Measured properties

Al (approximate) was studied experimentally, and its Poisson's ratio equals 0.34.
Os (P63/mmc, A3 (hcp)) was studied experimentally, and its Poisson's ratio equals 0.253.